Fe1.2In1.87Se4 (R-3m, ZnIn2S4 type, three-packet) by measurement -> unit cell a = 4.08 Å, c = 39.96 Å
ErBa2Cu3O6.16 (tetragonal) by measurement -> unit cell a = 3.85 Å, c = 11.8 Å
HfP (P63/mmc, TiAs type, 298 K) by measurement -> unit cell a = 3.65 Å, c = 12.38 Å
CsFe(BP3O11) (orthorhombic) by measurement -> unit cell a = 8.54 Å, b = 12.78 Å, c = 8.33 Å
FeCl2(H2O)4 (monoclinic) by measurement -> unit cell a = 8.28 Å, b = 7.17 Å, c = 5.91 Å
RbNb6Cl12O2 by measurement -> unit cell a = 6.81 Å, b = 11.67 Å, c = 12.51 Å
LiNH2 (I-4, tetragonal) by measurement -> unit cell a = 5.02 Å, c = 10.22 Å
AmBr3 (PuBr3 type) by measurement -> unit cell a = 12.66 Å, b = 4.06 Å, c = 9.14 Å
InI (TlI type) by measurement -> unit cell a = 4.75 Å, b = 12.76 Å, c = 4.91 Å
SiC (listed as wurtzite, but c matches 6H, 300 K) by measurement -> unit cell a = 3.09 Å, c = 15.12 Å
CaO (Fm-3m, sodium chloride structure, 298 K) by measurement -> unit cell a = 4.8 Å
KBr by measurement -> unit cell a = 6.58 Å
SrRb2P2O7 by measurement -> unit cell a = 10.27 Å, b = 5.87 Å, c = 14.41 Å
AgGaGe2Se6 (orthorhombic) by measurement -> unit cell b = 23.91 Å
Fe (Im-3m, δ (bcc), 1663 K) by measurement -> unit cell a = 2.93 Å
Ca0.25Er3.75(Si2O7)Se2.75Cl0.25 (tetragonal) by measurement -> unit cell a = 11.78 Å, c = 13.77 Å
CaTh(PO4)2 (brabantite) by measurement -> unit cell a = 6.73 Å, b = 6.93 Å, c = 6.45 Å
Ce1.1208Fe4B4 (Fe-B sublattice subcell of composite structure, 298 K) by measurement -> unit cell c = 3.91 Å
Ni10P3Sn (powder, T1, Ni10P3Sn type) by measurement -> unit cell c = 9.61 Å
Th0.0625WO3 (cubic tungsten bronze) by measurement -> unit cell a = 3.81 Å
Ti4Pd (Pm-3n, A15) by measurement -> unit cell a = 5 Å
Y0.93Ca0.07MnO3 (powder, orthorhombic perovskite) by measurement -> unit cell a = 5.82 Å, b = 7.37 Å, c = 5.26 Å
PbSnS2 (teallite) by measurement -> unit cell b = 4.28 Å, c = 11.33 Å
SrLaRhO4 (I4/mmm, K2NiF4 type) by measurement -> unit cell a = 3.92 Å, c = 12.78 Å